Laboratory data

Zr5Ga3 (P63/mcm, hexagonal D8_8) | measured | unit cell a = 8.04 Å, c = 5.71 Å
Fe3P (I-4, Fe3P type) | measured | unit cell a = 9.11 Å, c = 4.46 Å